Researchers measured Dy (ideal, residual resistivity subtracted, 150 K) and found that its resistivity is 72.5 μΩ cm. When Pt is measured, the resistivity is 10.52 μΩ cm. Researchers measured HoB6 (ceramic, hot-pressed, extrapolated to zero porosity, 298 K) and found that its resistivity is 18 μΩ cm. Researchers measured Pd (293 K) and found that its resistivity is 10.54 μΩ cm. When Ni0.9Ti0.1 (solid solution, 10 at.% solute, 273 K) is measured, the resistivity is 41 μΩ cm. When TiB2 is measured, the resistivity is 14.1 μΩ cm. Researchers measured Mg2Cu (298 K) and found that its resistivity is 11.9 μΩ cm. When Ga (along c, 293 K) is measured, the resistivity is 55.3 μΩ cm. When Cu0.990Zn0.010 (polycrystal, 400 K) is measured, the resistivity is 2.71 μΩ cm. Researchers measured Cu (annealed) and found that its resistivity is 1.6 μΩ cm. When Fe0.362Co0.638 is measured, the resistivity is 8 μΩ cm. When Cu0.58Ni0.42 (373 K) is measured, the resistivity is 49.09 μΩ cm. When Al (conductivity, 99.999% purity, 293 K) is measured, the resistivity is 2.63 μΩ cm. Researchers measured Ca (residual resistivity subtracted, 295 K) and found that its resistivity is 3.6 μΩ cm. When Bi2.2Sr2Ca0.8Cu2O8 (in the basal plane, 100 K) is measured, the resistivity is 40 μΩ cm. When Cu0.853Mn0.147 (298 K) is measured, the resistivity is 48 μΩ cm. Researchers measured Ni (373 K) and found that its resistivity is 10.33 μΩ cm. When Ag (99.78% pure, 298 K) is measured, the resistivity is 1.59 μΩ cm. Researchers measured Au (fcc, 273 K) and found that its resistivity is 2.04 μΩ cm. Researchers measured Cu0.7Zn0.3 (annealed brass, 295 K) and found that its resistivity is 6.6 μΩ cm. Researchers measured Pb (printed as conductivity) and found that its resistivity is 22 μΩ cm. Researchers measured Fe (ingot iron, 99.9+% purity) and found that its resistivity is 9.5 μΩ cm. Researchers measured Dy (P63/mmc, hcp (A3), in the basal plane, 298 K) and found that its resistivity is 111 μΩ cm. When Pb (368 K) is measured, the resistivity is 27.4 μΩ cm. Researchers measured WSi2 (film) and found that its resistivity is 30 μΩ cm. When Bi (291 K) is measured, the resistivity is 119 μΩ cm. When In (heading says room temperature, text says near 0 C) is measured, the resistivity is 8.4 μΩ cm. When W0.97Re0.03 (3 wt% Re, undoped, 2273 K) is measured, the resistivity is 69.2 μΩ cm. When Zn (at standard temperature, along a) is measured, the resistivity is 5.83 μΩ cm. Researchers measured Cu (given as conductivity) and found that its resistivity is 1.72 μΩ cm. Researchers measured Na (293 K) and found that its resistivity is 4.72 μΩ cm. When Ti3SiC2 (P63/mmc, ceramic, 312 MAX phase, 298 K) is measured, the resistivity is 22.2 μΩ cm.